Measured properties

| compound | stacking-fault energy [J/m²], experimental |
|---|---|
| Cu0.8Zn0.2 (intrinsic fault, 298 K) | 0.018 |
| Al2O3 ((11-20) face, from dislocation pairs in 2 degree tilt boundary, elastic theory) | 0.32 |
| Ag | 0.02 |
| WC (prismatic (1-100) plane) | 0.17 |
| Cu0.90Zn0.10 (298 K) | 0.0352 |
| Cu0.948Al0.052 (2.3 wt% Al) | 0.02 |
| Ag (fcc) | 0.02 |
| CdS (P63mc, wurtzite) | 0.0087 |
| Ni3Mn (disordered alloy, approximate value) | 0.02 |
| Cu (fcc) | 0.045 |
| CdTe (F-43m, sphalerite) | 0.0101 |
| Cu0.706Zn0.294 (α) | 0.014 |
| Si (interstitial-type oxidation-induced stacking fault, approximate) | 0.065 |
| Cu (fcc, approximate) | 0.04 |
| Ag0.97Zn0.03 (intrinsic fault, 298 K) | 0.019 |
| Pt (fcc) | 0.322 |
| Cu (fcc) | 0.042 |
| WC | 0.2 |
| Ni0.78Cr0.22 (intrinsic fault, 298 K) | 0.04 |
| Ag (fcc, approximate) | 0.016 |
| Pd (298 K) | 0.175 |
| Ge (Fd-3m, diamond cubic) | 0.075 |
| Pt (fcc, 1573 K) | 0.22 |
| C (graphite, intrinsic fault) | 0.00058 |
| Al ((111) face, extrinsic fault) | 0.2 |
| Al (fcc) | 0.166 |
| Si (Fd-3m, diamond cubic, intrinsic) | 0.065 |
| Ni (Fm-3m, fcc, intrinsic stacking fault) | 0.125 |
| Ni (powder) | 0.108 |
| InP (intrinsic fault, approximate) | 0.018 |
| Ni (fcc) | 0.128 |
| Mo(Si0.97Al0.03)2 (I4/mmm, (110) face, C11b, nominal composition) | 0.281 |